Sr4Sc2O6Ni2P2 is a metal (Eg = 0 eV).

Barium monoxide is a wide-gap material whose band gap is 4.0 eV.

What is the band gap of silver carbonate (Ag2CO3)? It is around 2.5 eV.

Niobium monoxide is metallic, so its band gap is 0 eV.